Measured properties

Mo (373 K) was studied experimentally, and its resistivity equals 8 μΩ cm. WSi2 (film, typical value for thermally formed silicide) was studied experimentally, and its resistivity equals 100 μΩ cm. As measured, VO (Fm-3m, NaCl type, 300 K) is found to have a resistivity of 2000 μΩ cm. Al62Si3Cu20Co15 (decagonal quasicrystal, current along periodic direction, along c, 77 K) was studied experimentally, and its resistivity equals 67 μΩ cm.